In the laboratory, Mg0.44Fe0.56O (magnesiowustite, isotropic average from single-crystal constants) shows a transverse speed of sound of 3937 m/s.
In the laboratory, V (293 K) shows a transverse speed of sound of 2774 m/s.
In the laboratory, Zn4Si2O7(OH)2(H2O) (hemimorphite, single observed shear mode, near b-c plane; along = direction cosines, along [-0.003,0.708,0.706], 298 K) shows a transverse speed of sound of 3451 m/s.
According to lab measurements, Y3Fe5O12 (garnet, along [001]) has a transverse speed of sound of 3840 m/s.
In the laboratory, Ta (polycrystal) shows a transverse speed of sound of 2040 m/s.
According to lab measurements, NaCN (Fm-3m, cubic, NaCl type (NaCN I), along [111], 413 K) has a transverse speed of sound of 1743 m/s.
In the laboratory, Si (along [100]) shows a transverse speed of sound of 5844 m/s.
According to lab measurements, V (polycrystal) has a transverse speed of sound of 2775 m/s.
According to lab measurements, Bi2Te2.7Se0.3 (polycrystal) has a transverse speed of sound of 1507.9 m/s.
In the laboratory, Hf (P63/mmc, hcp) shows a transverse speed of sound of 2000 m/s.
In the laboratory, In (polarised [001], from elastic constants and density, along [100]) shows a transverse speed of sound of 946 m/s.
In the laboratory, Al (polarised in (111) plane, along [111]) shows a transverse speed of sound of 3039 m/s.
In the laboratory, BaTiO3 (ceramic, poled ceramic, constant D (piezoelectrically stiffened), 298 K) shows a transverse speed of sound of 3160 m/s.
According to lab measurements, Zn4Si2O7(OH)2(H2O) (hemimorphite, single observed shear mode, near b-c plane; along = direction cosines, along [0.008,0.500,0.866], 298 K) has a transverse speed of sound of 3218 m/s.
According to lab measurements, LiNbO3 (along c) has a transverse speed of sound of 3588.5 m/s.
According to lab measurements, Cu (Fm-3m, fcc) has a transverse speed of sound of 2300 m/s.